composition & method & thermal conductivity [W/(m K)] \\
\hline
P (film, black phosphorus, multilayer, about 10 nm thick, along zigzag, 298 K) & experiment & 20 \\